Laboratory data

La1.96Sr0.04CuO4 (in the basal plane, 300 K) | measured | thermal conductivity 5 W/(m K)
CrN (approximate value) | measured | thermal conductivity 1.7 W/(m K)